Values from experiment

## TiO2 (Pbca, brookite, calculated from X-ray cell)
Experimental results
density: 4.119 g/cm³

## PbO (litharge)
Experimental results
density: 9.355 g/cm³

## N2 (solid, 60 K)
Experimental results
density: 0.949 g/cm³

## Bi2S3 (bismuthinite, natural mineral)
Experimental results
density: 6.5 g/cm³

## CdSe (hexagonal)
Experimental results
density: 5.67 g/cm³

## MnF3 (P-1, powder, triclinic, distorted rhombohedral)
Experimental results
density: 3.66 g/cm³

## NaCa16Si23AlO60(OH)8(H2O)14 (P-1, gyrolite)
Experimental results
density: 2.445 g/cm³

## Pd (film, electroplated, 99.99+% pure)
Experimental results
density: 12 g/cm³

## MgSe (cubic)
Experimental results
density: 4.2 g/cm³

## Ge (printed as specific gravity)
Experimental results
density: 5.323 g/cm³

## Mn3O4 (hausmannite)
Experimental results
density: 4.856 g/cm³

## Ga (specific gravity, purified sample, 1870s measurement)
Experimental results
density: 5.94 g/cm³

## Pt0.798Ir0.202 (20% Ir, taken as weight percent)
Experimental results
density: 21.7 g/cm³

## Yb (fcc)
Experimental results
density: 6.977 g/cm³

## Cu15Si4 (cubic)
Experimental results
density: 7.78 g/cm³

## BeSeO4(H2O)4
Experimental results
density: 2.03 g/cm³

## MgSiO3 (clinoenstatite, theoretical density from lattice constants)
Experimental results
density: 3.19 g/cm³

## CaSO4 (anhydrite III, hexagonal)
Experimental results
density: 2.57 g/cm³

## Co (hexagonal, 298 K)
Experimental results
density: 8.9 g/cm³

## Ag4SeS (aguilarite, specific gravity of mineral)
Experimental results
density: 7.586 g/cm³

## NaSbS2 (Fm-3m, β, NaCl type, high-temperature modification)
Experimental results
density: 3.6 g/cm³

## Na3AlF6 (solid at melting point, 1283 K)
Experimental results
density: 2.62 g/cm³

## SiC (ceramic, hot-pressed)
Experimental results
density: 3.21 g/cm³

## SrSiO3
Experimental results
density: 3.65 g/cm³

## C (hex)
Experimental results
density: 2.26 g/cm³

## BaSi2O4(OH)2(H2O)2 (P21/c, krauskopfite, measured specific gravity)
Experimental results
density: 3.14 g/cm³

## BaPtCl6(H2O)6
Experimental results
density: 2.86 g/cm³

## Sr(NH2)2 (I41/amd, anatase type)
Experimental results
density: 2.45 g/cm³

## Na3P3O9(H2O)6 (298 K)
Experimental results
density: 1.786 g/cm³

## Ca10B2Si8O29(H2O)12.5 (oyelite)
Experimental results
density: 2.62 g/cm³

## Cu3(VO4)2 (P-1, mcbirneyite, calculated from X-ray cell)
Experimental results
density: 4.5 g/cm³

## FeS2 (Pa-3, pyrite)
Experimental results
density: 5.05 g/cm³